As measured, Ga (enthalpy of atomisation) is found to have a cohesive energy of 272 kJ/mol.

As measured, Ge (atomization enthalpy of standard state, 298 K) is found to have a cohesive energy of 374.5 kJ/mol.

Na (standard enthalpy of atomisation at 298 K, 298 K) was studied experimentally, and its cohesive energy equals 108 kJ/mol.

Er (atomisation enthalpy) was studied experimentally, and its cohesive energy equals 317.1 kJ/mol.

As measured, Pt (enthalpy of atomization at 298.15 K, 298.15 K) is found to have a cohesive energy of 565.3 kJ/mol.

As measured, Ta (sublimation enthalpy at 298 K, 298 K) is found to have a cohesive energy of 782 kJ/mol.

P (atomization enthalpy of standard state, 298 K) was studied experimentally, and its cohesive energy equals 316.3 kJ/mol.

As measured, Na (sublimation energy) is found to have a cohesive energy of 109 kJ/mol.

As measured, Sn (bulk heat of sublimation) is found to have a cohesive energy of 301.2 kJ/mol.

As measured, Li (Im-3m, bcc, enthalpy of sublimation) is found to have a cohesive energy of 161 kJ/mol.

Sm (enthalpy of atomisation at 298 K, 298 K) was studied experimentally, and its cohesive energy equals 209 kJ/mol.

As measured, AgI (enthalpy of atomisation at 298.15 K, 298.15 K) is found to have a cohesive energy of 453.23 kJ/mol.

Ba (standard enthalpy of atomisation from the element's standard state, not 0 K energy) was studied experimentally, and its cohesive energy equals 179 kJ/mol.

MnSe was studied experimentally, and its cohesive energy equals 680 kJ/mol.

As measured, Ir (enthalpy of atomization from standard state, 298 K) is found to have a cohesive energy of 671 kJ/mol.

As measured, Ac (sublimation enthalpy at 298 K, 298 K) is found to have a cohesive energy of 406 kJ/mol.